- Ti4AlN2.9 (413 MAX phase, lattice part, electronic part subtracted via Wiedemann-Franz, 300 K): thermal conductivity (measured) 9 W/(m K)
- Pt0.9Ir0.1 (273.15 K): thermal conductivity (measured) 30.936 W/(m K)
- Ge: thermal conductivity (measured) 53.4 W/(m K)
- SiO2 (quartz, in the basal plane, 8 K): thermal conductivity (measured) 860 W/(m K)
- C (Fd-3m, diamond, natural diamond, 123 K): thermal conductivity (measured) 3500 W/(m K)
- Cu (solid at melting point, 1358 K): thermal conductivity (measured) 320 W/(m K)
- Ni (300 K): thermal conductivity (measured) 90.9 W/(m K)
- C (amorphous, 100 K): thermal conductivity (measured) 0.67 W/(m K)
- SiO2 (amorphous, 195 K): thermal conductivity (measured) 1.16 W/(m K)
- BaF2: thermal conductivity (measured) 12 W/(m K)
- Mo (298 K): thermal conductivity (measured) 138.3 W/(m K)
- TiNiSn (F-43m, half-Heusler, cast, total, 298 K): thermal conductivity (measured) 7 W/(m K)
- Cu0.7Ag0.3InTe2 (I-42d, chalcopyrite, total, as cast, 273 K): thermal conductivity (measured) 1.5 W/(m K)
- Ge52Te48 (bulk sample): thermal conductivity (measured) 2.7 W/(m K)
- H2O (P63/mmc, ice Ih, 263 K): thermal conductivity (measured) 2.18 W/(m K)
- Nb (total, at twice the Debye temperature): thermal conductivity (measured) 55 W/(m K)